Reported measurements

composition, source, heat capacity [J/(mol K)]
"PbSO4 (anglesite, 298 K)", measured, 103.21